Forbidden gap
- palladium diphosphide: 0.65 eV
- cesium hexabromopalladate (Cs2PdBr6): 1.6 eV